Values from experiment

## SiC (P63mc, 6H, acceptor (-/0), one of two values for inequivalent levels, for V)
Experimental results
defect level below the conduction band: 0.72 eV

## Si (donor, for H)
Experimental results
defect level below the conduction band: 0.16 eV

## Si (donor, light doping of a few ppm, for P)
Experimental results
defect level below the conduction band: 0.045 eV

## Si (acceptor, V2O(-/0), alpha-irradiated n-type, annealed at 250 C, for divacancy-oxygen complex)
Experimental results
defect level below the conduction band: 0.45 eV